Experimental results

By experiment, one obtains for Pt (zero-temperature value, extrapolated from 4 K, elastic) a Debye temperature of 238.44 K.
By experiment, one obtains for YNi2B2C (calorimetric, 2 to 300 K) a Debye temperature of 495 K.